Values from experiment

Q: What effective paramagnetic moment has been measured for Pd (for Pd, 450 to 1000 K)?
A: 1.62 μB.

Task: give the experimental result for ErAgSe2 (polycrystal, ErAgSe2 type, Curie-Weiss fit 40-300 K, for Er).
Answer: effective paramagnetic moment 9.54 μB

Q: What effective paramagnetic moment has been measured for Co6W6C (Fd-3m, polycrystal, Ni6Mo6C type, for Co)?
A: 1.13 μB.

Q: What effective paramagnetic moment has been measured for HoAl3 (for Ho)?
A: 10.89 μB.

Q: What effective paramagnetic moment has been measured for UPb3 (Pm-3m, powder, AuCu3 type, approximate, fit above 400 K, for U)?
A: 3.2 μB.

Q: What effective paramagnetic moment has been measured for Eu (for Eu)?
A: 8.3 μB.

Q: What effective paramagnetic moment has been measured for RbMnBr3 (P63/mmc, CsNiCl3 type, temperature-dependent moment, for Mn, 86 K)?
A: 3.15 μB.